Reported measurements

Co (293 K) by measurement -> density 8.836 g/cm³
NpBr3 (hexagonal) by measurement -> density 6.62 g/cm³
Tl2S (hexagonal) by measurement -> density 8 g/cm³
Ca2MgCl6(H2O)12 (tachyhydrite) by measurement -> density 1.66 g/cm³
Ta3B4 by measurement -> density 13.6 g/cm³
Ca2B5O9Cl(H2O) (Cc, hilgardite-4M, from cell) by measurement -> density 2.69 g/cm³
FeAsS (arsenopyrite, 298 K) by measurement -> density 6.1 g/cm³
W (fibre, from specific gravity) by measurement -> density 19.3 g/cm³
Tm2O3 (Ia-3, Mn2O3 type, 293 K) by measurement -> density 8.889 g/cm³
ZrSiO4 (I41/amd, zircon) by measurement -> density 4.64 g/cm³
Mg(BH4)2 (Ia-3d, γ) by measurement -> density 0.5431 g/cm³
Zn(NH2)2 (powder, described as amorphous powder) by measurement -> density 2.13 g/cm³
Sb2O2SO4 (298 K) by measurement -> density 4.89 g/cm³
LiAlO2 (R-3m, α) by measurement -> density 3.401 g/cm³
KMn(BeF3)3 (P-6c2, powder, benitoite type, X-ray density) by measurement -> density 2.57 g/cm³
Rb2Sn2S8 (α, monoclinic, calculated from X-ray cell) by measurement -> density 3.29 g/cm³
Mg2Pb (Fm-3m, antifluorite) by measurement -> density 5.1 g/cm³
Na2B4O5(OH)4(H2O)8 (borax, 298 K) by measurement -> density 1.713 g/cm³
Mo by measurement -> density 10.27 g/cm³
EuMn2O5 (Pbam) by measurement -> density 6.32 g/cm³
Co32Cr28Ni32.94Al4.06Ti3 (Fm-3m, polycrystal, fcc) by measurement -> density 7.84 g/cm³
MnY2S4 (Cmcm, orthorhombic) by measurement -> density 3.94 g/cm³
HgS (cinnabar, natural mineral, given as specific gravity) by measurement -> density 8.1 g/cm³
CaMgB6O11(H2O)11 (inderborite, monoclinic, specific gravity of mineral) by measurement -> density 2 g/cm³